Reported measurements

compound	reflectance (experimental) [%]
Sb2S3 (stibnite, green light, along b)	30.5
MnO2 (at 700 nm, pyrolusite, minimum)	18
ZnS (F-43m, at 546 nm, sphalerite, natural mineral, in air)	16.8
Ag (film, at 10600 nm, evaporated film, 298 K)	99